CrO2 (tetragonal) by measurement -> unit cell a = 4.423 Å, c = 2.917 Å
Na4P2O7(H2O)10 by measurement -> unit cell a = 17.93 Å, b = 6.96 Å, c = 14.85 Å
InAs (300 K) by measurement -> unit cell a = 6.05 Å
Sr2(BN2)Cl (orthorhombic) by measurement -> unit cell c = 9.17 Å
BaTiO3 (tetragonal perovskite, 298 K) by measurement -> unit cell a = 3.98 Å, c = 4.01 Å
K2Ta3Se6 (P-6m2, powder, KNbSe2 type) by measurement -> unit cell a = 3.463 Å, c = 17.05 Å
TlSb2F7 (monoclinic) by measurement -> unit cell a = 24.79 Å, b = 19.683 Å, c = 8.87 Å
LuH0.205 (300 K) by measurement -> unit cell a = 3.527 Å, c = 5.607 Å
Hg9P5I6 by measurement -> unit cell a = 13.112 Å, b = 12.486 Å, c = 17.031 Å
SrPd2H (powder, cubic, MgCu2-type metal lattice) by measurement -> unit cell a = 7.97 Å
Ni47.6Mn25.7Ga26.7 (298 K) by measurement -> unit cell a = 5.85 Å
SmNi0.7Ga3.3 (I4/mmm, BaAl4 type) by measurement -> unit cell a = 4.201 Å, c = 10.11 Å